Experimental results

composition	cohesive energy (experimental) [kcal/mol]
Cr (sublimation enthalpy)	95
Cd (sublimation enthalpy at 298 K, 298 K)	27
Nb (heat of atomization at 298 K, 298 K)	172
CaCl2	292
Ir (enthalpy of formation of gaseous atoms at 298 K, 298 K)	160
Ga	66
La	102
Fe	97
SnO2 (P42/mnm, rutile)	330
Re (P63/mmc, hcp, heat of sublimation)	186
AlN (atomization energy per formula unit)	266
K (heat of vaporization to atoms)	22
SiO2 (quartz)	434
Li (sublimation enthalpy at 298 K, 298 K)	37
Cd (P63/mmc, hexagonal close-packed, heat of sublimation)	27
Ag (Fm-3m, fcc, heat of sublimation)	68
Mo (sublimation enthalpy at 298 K, 298 K)	157
CdCl2 (R-3m, CdCl2 type)	178
Re (heat of formation of gaseous atoms)	186
Mn (enthalpy of atomization at 298.15 K, 298 K)	67
Pd (Fm-3m, fcc, atomization enthalpy at 298 K, 298 K)	90
Na (sublimation enthalpy at room temperature, 298 K)	26
As (enthalpy of atomisation at 298 K, 298 K)	73
Bi (sublimation enthalpy to monatomic gas at 298 K, 298 K)	50
Th	137
Y	102
Nb (enthalpy of atomization at 298 K, 298 K)	172
Sr (enthalpy of atomization at 298.15 K, 298 K)	39
Li (at 0 K)	39
MnI2 (P-3m1, CdI2 type)	175
Nb (heat of atomisation)	173
SiO2 (quartz, 298 K)	446